Experiment gives BaNi2Fe16O27 (W-type hexagonal ferrite, 293 K) a magnetic anisotropy constant of 0.21 MJ/m³.
Experiment gives Ni80Fe20 (approximate value) a magnetic anisotropy constant of 0.00015 MJ/m³.
Experiments find that MnBi (298 K) has a magnetic anisotropy constant of 0.9 MJ/m³.
Experiment gives Co0.1Ni0.9 (293 K) a magnetic anisotropy constant of 0.0016 MJ/m³.
Experiments find that Co3Pt (uniaxial Ku, 300 K) has a magnetic anisotropy constant of 2 MJ/m³.
Experiment gives Fe0.6Co0.4 (bcc) a magnetic anisotropy constant of 0.004 MJ/m³.
Experiment gives Fe3O4 (magnetite, 298 K) a magnetic anisotropy constant of -0.01 MJ/m³.
Experiment gives NiFe2O4 (K1) a magnetic anisotropy constant of -0.007 MJ/m³.
Experiment gives Fe (Im-3m, bcc, magnitude of K1, hard axis [111]) a magnetic anisotropy constant of 0.048 MJ/m³.
Experiment gives FePt (film, L10, Ku, partially ordered S = 0.76, deposited at 300 C) a magnetic anisotropy constant of 1.4 MJ/m³.
Experiments find that Fe2.32Ti0.68O4 (titanomagnetite, K1, 290 K) has a magnetic anisotropy constant of 0.0018 MJ/m³.
Experiments find that Er3Fe5O12 (100 K) has a magnetic anisotropy constant of -0.0022 MJ/m³.
Experiments find that Fe3O4 (Fd-3m, spinel, K1, bulk, 298 K) has a magnetic anisotropy constant of -0.0135 MJ/m³.
Experiments find that Mn0.742Fe2.241O4 (K1, 200 K) has a magnetic anisotropy constant of -0.00081 MJ/m³.
Experiment gives Ni80Fe20 (K1) a magnetic anisotropy constant of 0.00015 MJ/m³.
Experiment gives FePt (P4/mmm, L1_0, approximate, uniaxial Ku, easy axis c) a magnetic anisotropy constant of 7 MJ/m³.